{"formula": "NaSm9S2(SiO4)6 (hexagonal)", "source": "experimental", "unit cell": "a = 9.753 Å, c = 6.765 Å"}
{"formula": "Pb9As4S15 (R3m, gratonite)", "source": "experimental", "unit cell": "a = 17.758 Å, c = 7.807 Å"}
{"formula": "La2SiO5 (RE2[SiO4]O structure type A)", "source": "experimental", "unit cell": "a = 9.42 Å, c = 7.028 Å"}
{"formula": "La1.9Bi0.1CoMnO6 (powder, orthorhombic perovskite, 298 K)", "source": "experimental", "unit cell": "a = 5.49 Å, b = 7.773 Å, c = 5.523 Å"}
{"formula": "Ba(Na0.5Os0.5)O3 (Fm-3m, (NH4)3FeF6 structure (ordered perovskite))", "source": "experimental", "unit cell": "a = 8.291 Å"}
{"formula": "Ni21In2P6 (cubic)", "source": "experimental", "unit cell": "a = 11.112 Å"}
{"formula": "SrHg (cubic)", "source": "experimental", "unit cell": "a = 3.922 Å"}
{"formula": "Zn2InTe3I (cubic)", "source": "experimental", "unit cell": "a = 6.121 Å"}
{"formula": "Ni4B3 (orthorhombic o-Ni4B3)", "source": "experimental", "unit cell": "a = 11.954 Å, b = 2.982 Å, c = 6.568 Å"}
{"formula": "RbAgFeF6 (CsAgFeF6 type)", "source": "experimental", "unit cell": "a = 7.175 Å, b = 7.521 Å, c = 10.365 Å"}
{"formula": "Na3.26Mn3.48Ti1.26F14 (Fm-3m, fluorite)", "source": "experimental", "unit cell": "a = 5.222 Å"}
{"formula": "ThOS (P4/nmm, PbFCl type)", "source": "experimental", "unit cell": "c = 6.72 Å"}